Laboratory data

- BaAl2(PO4)2(OH)2 (jagowerite, calculated from X-ray cell): density (lab-measured) 4.05 g/cm³
- K2Se (Fm-3m, C1 type): density (lab-measured) 2.251 g/cm³
- CaSiO3 (wollastonite (β)): density (lab-measured) 2.9 g/cm³
- Na2Ca(CO3)2 (P63/mmc, zemkorite, X-ray density): density (lab-measured) 2.47 g/cm³
- RbGd2Cl7 (Ce-doped): density (lab-measured) 3.7 g/cm³
- AlSb (F-43m, zinc blende, 300 K): density (lab-measured) 4.2775 g/cm³
- MnO (manganosite, specific gravity of mineral): density (lab-measured) 5.36 g/cm³
- SbTaO4 (Pna21, stibiotantalite, synthetic, calculated from X-ray cell): density (lab-measured) 7.583 g/cm³
- C (graphite, theoretical (fully dense) density): density (lab-measured) 2.25 g/cm³
- Na: density (lab-measured) 0.963 g/cm³
- Mg (293 K): density (lab-measured) 1.743 g/cm³
- Mn0.5NbS2 (hexagonal): density (lab-measured) 4.71 g/cm³
- GaP (F-43m, zinc blende, from X-ray data): density (lab-measured) 4.15 g/cm³
- U0.986Cr0.014 (β-U, tetragonal, X-ray density, quenched from 720 C, 298 K): density (lab-measured) 18.56 g/cm³
- U (Cmcm, alpha, 293 K): density (lab-measured) 19.045 g/cm³
- Na2Mg3Fe2Si8O22(OH)2 (C2/m, magnesioriebeckite): density (lab-measured) 3.15 g/cm³
- WCl2 (298 K): density (lab-measured) 5.436 g/cm³
- Pt2FeCu (P4/mmm, tulameenite): density (lab-measured) 15.21 g/cm³
- LaF3 (hexagonal): density (lab-measured) 5.94 g/cm³
- Al2O3 (χ): density (lab-measured) 3.76 g/cm³
- Fe(SO4)(OH)(H2O)3 (amarantite): density (lab-measured) 2.189 g/cm³
- Re (hexagonal, 298 K): density (lab-measured) 21.024 g/cm³
- Pb2Cl2CO3 (P4/mbm, phosgenite): density (lab-measured) 6.134 g/cm³
- Li (initial density of shock samples): density (lab-measured) 0.53 g/cm³